Experimental results

EuPdSn by measurement -> magnetic order antiferromagnetic
DyCo4B4 by measurement -> magnetic order antiferromagnetic
Eu3Ga8 (metamagnetic behaviour in field) by measurement -> magnetic order antiferromagnetic
MnBi2Te4 (R-3m, ferromagnetic layers coupled antiferromagnetically) by measurement -> magnetic order antiferromagnetic
Fe(OH)CrO4 by measurement -> magnetic order antiferromagnetic
GdMn0.9Fe0.1O3 (Pnma, polycrystal, perovskite) by measurement -> magnetic order ferrimagnetic
Li0.9Cr0.9Ni0.2O2 (R-3m, polycrystal, α-NaFeO2 type) by measurement -> magnetic order antiferromagnetic
U0.7Y0.3Sb by measurement -> magnetic order antiferromagnetic
Tm (four hexagonal layers up, three down) by measurement -> magnetic order ferrimagnetic
GdRu4P12 (Im-3, filled skutterudite) by measurement -> magnetic order antiferromagnetic
BaMnO3 (P63/mmc, hexagonal) by measurement -> magnetic order antiferromagnetic
Pr3Pd20Ge6 (Pr 4a site, fields below 0.2 T, coexists with antiferroquadrupolar order) by measurement -> magnetic order antiferromagnetic
UPd2Si2 (I4/mmm, ThCr2Si2 type) by measurement -> magnetic order antiferromagnetic
NdVO3 (distorted perovskite, C-type V order, weak ferromagnetic component) by measurement -> magnetic order antiferromagnetic
NiCl2(H2O)2 (ferromagnetic layers stacked antiparallel along c) by measurement -> magnetic order antiferromagnetic
MnCo0.99Zr0.01Ge (P63/mmc, hexagonal Ni2In-type, noncollinear) by measurement -> magnetic order ferromagnetic
Li0.67Cr0.67Ni0.66O2 (R-3m, polycrystal, α-NaFeO2 type) by measurement -> magnetic order antiferromagnetic
La0.8Sr0.2Mn0.9Nb0.1O3 by measurement -> magnetic order ferromagnetic
Sm2Ti2O7 (Fd-3m, pyrochlore, Ising) by measurement -> magnetic order antiferromagnetic
CeB6 (cubic, complex order at low temperature) by measurement -> magnetic order antiferromagnetic
CaFe2O4 by measurement -> magnetic order antiferromagnetic
Pd2MnIn (type II fcc antiferromagnetic structure) by measurement -> magnetic order antiferromagnetic
Ho0.8Lu0.2B12 by measurement -> magnetic order antiferromagnetic
GdNi2 (cubic Laves) by measurement -> magnetic order ferromagnetic
CoPt3 (ordered) by measurement -> magnetic order ferromagnetic
YMn2Si2 by measurement -> magnetic order antiferromagnetic
Nd0.7Y0.3MnO3 (A-type, Mn spins along b) by measurement -> magnetic order antiferromagnetic
TbAl3 by measurement -> magnetic order antiferromagnetic
RbFe(MoO4)2 by measurement -> magnetic order antiferromagnetic
CeRuSiH (zero field, incommensurate) by measurement -> magnetic order antiferromagnetic
CrTiNdO5 (Pbam) by measurement -> magnetic order antiferromagnetic
Dy2Ir2O7 (Fd-3m, pyrochlore) by measurement -> magnetic order antiferromagnetic